Laboratory data

Measurements on K8Ga8Si38 (type I clathrate, indirect, approximate, optical absorption) yield a band gap of 0.1 eV.
By experiment, one obtains for ZnO (P63mc, wurtzite, from exciton spectra) a band gap of 3.44 eV.
By experiment, one obtains for CuInSe2 (0 K) a band gap of 1.06 eV.
By experiment, one obtains for Cs3Sb (approximate value) a band gap of 1.5 eV.
By experiment, one obtains for Nd2O3 a band gap of 4.7 eV.
Measurements on SiC (F-43m, 3C, 4.2 K) yield a band gap of 2.39 eV.
Measurements on Cu2FeSnS4 yield a band gap of 1.3 eV.
Measurements on SiO2 (amorphous, fused silica) yield a band gap of 8.7 eV.
Measurements on Hg3Te2I2 (monoclinic) yield a band gap of 2.1 eV.
Measurements on Y6Si2.5S14 (hexagonal) yield a band gap of 2.4 eV.
By experiment, one obtains for InN (F-43m, film, zincblende, zero-density gap, corrected for band filling and calculated band-gap renormalization, spectroscopic ellipsometry, 298 K) a band gap of 0.59 eV.
By experiment, one obtains for NiP2 (polycrystal, monoclinic, thermal gap, extrapolated to 0 K, resistivity versus temperature, 0 K) a band gap of 0.5 eV.
Measurements on HfO2 (film, ALD film, REELS onset) yield a band gap of 5.56 eV.
By experiment, one obtains for Cu2CdSiS4 (orthorhombic) a band gap of 2.45 eV.
Measurements on Ag0.5Bi0.5MoO4 (scheelite type) yield a band gap of 3.0 eV.
By experiment, one obtains for CuBr (F-43m, zinc blende, 300 K) a band gap of 2.91 eV.
By experiment, one obtains for CuIn0.82Ga0.18Se2 a band gap of 1.14 eV.
Measurements on AlAs (298 K) yield a band gap of 2.25 eV.
Measurements on KI (Fm-3m) yield a band gap of 6.34 eV.
Measurements on RbF (Fm-3m, NaCl type) yield a band gap of 10.4 eV.
By experiment, one obtains for Bi24AlO39 a band gap of 2.46 eV.
By experiment, one obtains for GaAs (298 K) a band gap of 1.43 eV.
By experiment, one obtains for KI (10 K) a band gap of 6.31 eV.
By experiment, one obtains for CuInTe2 (I-42d, chalcopyrite) a band gap of 0.98 eV.